| composition | second-harmonic coefficient [pm/V], lab-measured |
|---|---|
| ZnSe (at 1058 nm, cubic, d36) | 26.6 |
| YCa4O(BO3)3 (at 1064.2 nm, d32) | 2.35 |
| AgGaS2 (chalcopyrite, d36) | 13.4 |
| AgGaS2 (I-42d, chalcopyrite, d14, relative to GaAs d14 = 90 pm/V) | 12.1 |